Experimental results

[measured] Ba(Ca0.5Te0.5)O3 (perovskite, (NH4)3FeF6 type): unit cell = a = 8.393 Å
[measured] BaS: unit cell = a = 6.384 Å